- Be (from measured Tc with mu* = 0.13, McMillan): electron–phonon coupling constant (experimental) 0.23
- Hf (McMillan): electron–phonon coupling constant (experimental) 0.34
- In: electron–phonon coupling constant (experimental) 0.8
- La0.35Y0.65 (from Tc and Debye temperature with mu* = 0.17, McMillan): electron–phonon coupling constant (experimental) 0.47
- Mo (from Tc with mu* = 0.13, McMillan): electron–phonon coupling constant (experimental) 0.44
- V3Ga0.4Si0.6 (A15): electron–phonon coupling constant (experimental) 0.64